AlZr0.5Mg0.5W3O12(H2O)0.17 (ceramic, orthorhombic, 298 K) by measurement -> unit cell a = 9.265 Å, b = 12.742 Å, c = 9.14 Å
HgBa2CuO4 (P4/mmm, tetragonal, oxygen content 4+delta) by measurement -> unit cell c = 9.509 Å
KH (Fm-3m, rock-salt) by measurement -> unit cell a = 5.709 Å
HgEuGeS4 (orthorhombic) by measurement -> unit cell a = 10.297 Å, b = 10.217 Å, c = 6.405 Å
TiAs2 (TiAs2 type) by measurement -> unit cell a = 13.23 Å
Nb (Im-3m, bcc, hydrogen free, 293 K) by measurement -> unit cell a = 3.301 Å
Al2Cu (θ (tetragonal)) by measurement -> unit cell a = 6.066 Å, c = 4.874 Å
MgMn4(Fe0.5Al0.5)4Zn4(PO4)8(OH)4(H2O)20 (ferraioloite, 100 K) by measurement -> unit cell a = 25.333 Å, b = 6.299 Å, c = 15.161 Å
Mg3Si2O5(OH)4 (lizardite 1T, orthohexagonal cell) by measurement -> unit cell a = 5.31 Å, b = 9.2 Å, c = 7.31 Å
Re0.64Ta0.36 (I-43m, A12) by measurement -> unit cell a = 9.765 Å
NaCa4Al9Si27O72(H2O)30 (stilbite, natural, pseudo-orthorhombic monoclinic cell, Na0.93Ca4.04Al8.77Si27.14) by measurement -> unit cell a = 13.601 Å, b = 18.237 Å, c = 17.799 Å
Mo2B (tetragonal) by measurement -> unit cell c = 4.735 Å